Values from experiment

## ZnSe (at 1000 nm, wavelength approximate)
Measured results
refractive index: 2.5

## Al7(BO3)(SiO4)3O3 (at 589 nm, dumortierite, natural massive gem material, middle principal value)
Measured results
refractive index: 1.7